compound & method & density [g/cm³] \\
\hline
PtI3 (298 K) & experiment & 7.4 \\